| Compound | Eg (eV) |
|---|---|
| baria | 4.0 |
| Ba₄Ga₄SnSe₁₂ | 2.16 |